By experiment, one obtains for PbSe (lattice part, n-type, undoped sample, 300 K) a thermal conductivity of 2 W/(m K). By experiment, one obtains for Bi0.48Sb1.52Te2.91Se0.09 (polycrystal, p-type, Pb-doped, pressed powder, along pressing direction, 315 K) a thermal conductivity of 1.9 W/(m K). Measurements on Si3N4 (ceramic, β, 3.5 wt% Y2O3 sintering aid, hot pressed then HIPed, perpendicular to hot-pressing axis, 298 K) yield a thermal conductivity of 102 W/(m K). Measurements on Co0.93Ni0.07SbS (lattice part, 298 K) yield a thermal conductivity of 7.3 W/(m K).